Reported measurements

Cr7C3 (hexagonal) was studied experimentally, and its Vickers or Knoop hardness equals 13.1 GPa. Ti5Si3 (P63/mcm, D8_8, Mn5Si3 type) was studied experimentally, and its Vickers or Knoop hardness equals 9.67 GPa.